Q: What unit cell has been measured for BSr2Ca4Cu5O13 (tetragonal, oxygen content 13+delta)?
A: a = 3.84 Å, c = 20.22 Å.

Q: What unit cell has been measured for V5Al8 (I-43m, powder, gamma brass, Cu5Zn8 type (D8_2))?
A: a = 9.22 Å.

Task: give the experimental result for Ir5Be22 (F23, Pb5Li22 type).
Answer: unit cell a = 15.87 Å

Task: give the experimental result for SmSF (P4/nmm, powder, PbFCl type).
Answer: unit cell a = 3.87 Å, c = 6.88 Å

Task: give the experimental result for Cu2ZnGeS4 (orthorhombic).
Answer: unit cell b = 6.47 Å

Q: What unit cell has been measured for ZnO?
A: a = 3.26 Å, c = 5.21 Å.

Q: What unit cell has been measured for WB (CrB type, high-temperature form, marked 1850 C)?
A: a = 3.19 Å, b = 8.4 Å, c = 3.07 Å.

Q: What unit cell has been measured for Ag3AsS3 (proustite)?
A: a = 10.8 Å, c = 8.69 Å.

Q: What unit cell has been measured for TiSi (orthorhombic)?
A: a = 3.62 Å, b = 6.49 Å, c = 4.97 Å.

Task: give the experimental result for LuCo2.4Ga0.6 (P63/mmc, CeNi3 type).
Answer: unit cell a = 5.02 Å, c = 16.17 Å

Q: What unit cell has been measured for Ca2Co(AsO4)2(H2O)2 (roselite)?
A: a = 5.8 Å, c = 5.62 Å.

Task: give the experimental result for LiNO3 (calcite type (NaNO3 structure), hexagonal cell, 524 K).
Answer: unit cell a = 4.73 Å, c = 15.58 Å

Q: What unit cell has been measured for Ca5(PO4)3F (P63/m, fluorapatite, flux-grown, near stoichiometric)?
A: a = 9.36 Å, c = 6.89 Å.

Task: give the experimental result for Al4C3Si3N4 (P63mc, 2H, AlN-SiC solid solution, 57.1 mol% AlN).
Answer: unit cell a = 3.11 Å, c = 5.01 Å

Q: What unit cell has been measured for Nb2N (hexagonal)?
A: a = 3.05 Å, c = 5 Å.

Task: give the experimental result for MnY2S4 (orthorhombic).
Answer: unit cell a = 12.62 Å, b = 12.75 Å, c = 3.78 Å